Experimental results

formula	spontaneous polarisation (measured) [μC/cm²]
Bi0.5Na0.5TiO3 (R3c, rhombohedral perovskite, approximate, 298 K)	40
(NH4)2Cd2(SO4)3 (along [100], 93 K)	0.5
YBaCuFeO5 (polycrystal, layered perovskite, in spiral magnetic phase, highest reported, some specimens only)	0.4
Sr0.6Ba0.4Nb2O6	34
Ba0.5Sr0.5Nb2O6 (maximum (low-temperature saturation) value)	34
LiNbO3 (congruent-grown)	70
PbZn0.3033Nb0.6067Ti0.09O3 (tetragonal perovskite, 403 K)	30
SbSI (263 K)	25
KH2PO4 (orthorhombic)	4.7
BaTiO3	27
Bi4Ti3O12 (film, single-crystal film on Pt (001), RF sputtered)	48
BaTiO3 (300 K)	26
RbH3(SeO3)2 (improper ferroelectric)	0.013
CuO (C2/c, approximate maximum, spin-spiral induced)	0.015
LiKSr4Nb10O30	28
BaTiO3 (tetragonal perovskite, 298 K)	25
BiFeO3 (approximate, printed as nearly 100; pseudocubic axes, along [111])	100
SbSI (bulk, along c, 283 K)	11
LiNbO3 (stoichiometric, along c, 300 K)	70
Pb0.9375La0.0625(Zr0.6Ti0.4)0.984375O3 (ceramic, rhombohedral perovskite, single-domain spontaneous value, not remanent)	49
BiFeO3 (saturation value extrapolated from [012] hysteresis loop, approximate, along [001], 298 K)	100
Eu2(MoO4)3 (orthorhombic, along c, 298 K)	0.14
RbH2AsO4 (KH2PO4 type, along c)	5.6
Pb2KNb5O15	27
PbZr0.54Ti0.46O3 (film, 350 nm film, high-temperature anneal, switched at 425 kV/cm, 468 K)	5
K4Sr21Nb54O158 (tetragonal tungsten bronze, along c, 295 K)	24
CaMn7O12 (spin-driven improper ferroelectric, magnetically ordered state)	0.3
CaMn7O12 (spin-spiral-driven, appears below 90 K)	0.3
PbZr0.52Ti0.48O3 (perovskite, maximum value)	39
Cd2Nb2O7 (approximate, 88 K)	6
BiFeO3 (distorted perovskite)	100
CaMn7O12 (magnetically induced, highest value reached)	0.3